CaSiN2 (orthorhombic)
Forbidden gap: 4.16 eV

LaRhSi
Forbidden gap: 0 eV

Fe3Si
Forbidden gap: 0 eV

Zr2Ru3Si4
Forbidden gap: 0 eV

Ge0.8Si0.2
Forbidden gap: 0.86 eV

CeIr2Si2
Forbidden gap: 0 eV